Experimental results

- V (labelled c_v in source, 293 K): heat capacity (lab-measured) 25.6 J/(mol K)